[experimental] Mg(OH)2 (precipitated, 298 K): formation enthalpy = -221.9 kcal/mol
[experimental] Cr(H2O)6Cl3 (violet form, 298 K): formation enthalpy = -586.2 kcal/mol
[experimental] BaCN2 (298 K): formation enthalpy = -63.8 kcal/mol
[experimental] AmCl3 (298 K): formation enthalpy = -249.2 kcal/mol
[experimental] W2B5 (298 K): formation enthalpy = -29.5 kcal/mol
[experimental] PtTe2 (P-3m1, 298 K): formation enthalpy = -14 kcal/mol
[experimental] Fe3C (cementite, 298 K): formation enthalpy = 5 kcal/mol
[experimental] BeCl2: formation enthalpy = -123 kcal/mol
[experimental] NiS (298 K): formation enthalpy = -22.2 kcal/mol
[experimental] Na2Si2O5 (298 K): formation enthalpy = -595.4 kcal/mol
[experimental] CuSO4(H2O)3 (A, 298 K): formation enthalpy = -401.8 kcal/mol
[experimental] EuCl3 (298 K): formation enthalpy = -218.74 kcal/mol
[experimental] Hg(CNS)2: formation enthalpy = 50.2 kcal/mol
[experimental] UOBr3 (298 K): formation enthalpy = -236 kcal/mol
[experimental] AlBr3 (298 K): formation enthalpy = -125.8 kcal/mol
[experimental] NiCl2(H2O)6 (298 K): formation enthalpy = -505.8 kcal/mol
[experimental] Li2O2: formation enthalpy = -152.65 kcal/mol
[experimental] CoS1.33 (298 K): formation enthalpy = -28.6 kcal/mol
[experimental] AuCd (298.15 K): formation enthalpy = -9.28 kcal/mol
[experimental] SnO2 (crystalline, 298 K): formation enthalpy = -137.5 kcal/mol
[experimental] NiBr2 (298 K): formation enthalpy = -53.4 kcal/mol
[experimental] Bi2(SO4)3 (298 K): formation enthalpy = -608 kcal/mol
[experimental] KI(NH3)4: formation enthalpy = -153.4 kcal/mol
[experimental] CuCl2 (291 K): formation enthalpy = -53.4 kcal/mol
[experimental] CoSi2 (298 K): formation enthalpy = -24.6 kcal/mol
[experimental] TiC (synthesized above 1900 C, 298 K): formation enthalpy = -46 kcal/mol
[experimental] Na2B4O7(H2O)10 (monoclinic): formation enthalpy = -1497.2 kcal/mol
[experimental] H3BO3 (crystalline, 298.16 K): formation enthalpy = -260.23 kcal/mol
[experimental] Rb2O: formation enthalpy = -82.92 kcal/mol
[experimental] Zr6Si5 (298 K): formation enthalpy = -205 kcal/mol
[experimental] FeS2 (Pa-3, pyrite): formation enthalpy = -41.8 kcal/mol
[experimental] PbSO4 (298 K): formation enthalpy = -219 kcal/mol